Laboratory data

formula & method & nanoindentation hardness [GPa] \\
\hline
Cr0.80Al0.20N (film, magnetron sputtered coating) & experiment & 17 \\